In the laboratory, Mn23Pt12Ga11 (polycrystal) shows a unit cell of a = 8.649 Å, c = 10.848 Å.
In the laboratory, (La0.9Sr0.1)2CuO4 (I4/mmm, K2NiF4 type, tetragonal) shows a unit cell of a = 3.774 Å, c = 13.23 Å.